| composition | transition pressure [kbar], measured |
|---|---|
| H2O (ice Ih, to ice III, 238 K) | 2.13 |
| Si (to metallic phase, increasing pressure, 298 K) | 133 |
| Ce (polycrystal, α, to α' phase, 298 K) | 51 |
| CuCl (F-43m, zincblende, to tetragonal) | 40 |
| EuSe (Fm-3m, NaCl type, to CsCl structure) | 150 |
| CaWO4 (tetragonal, to monoclinic, approximate) | 100 |
| SmS (semiconducting, to collapsed mixed-valence metallic phase, increasing pressure, approximate) | 6 |
| SmS (Fm-3m, NaCl structure, to metallic phase, same crystal structure) | 6.5 |
| PbTe (first transition, to intermediate high-pressure phase) | 55 |
| Fe2SiO4 (olivine, to cubic spinel structure, at 700 °C, 973 K) | 43.5 |
| Dy (P63/mmc, hcp, to Sm-type structure) | 75 |
| SiO2 (Cc, low tridymite (monoclinic Cc), to 10-layer orthorhombic tridymite, metastable, 298 K) | 5 |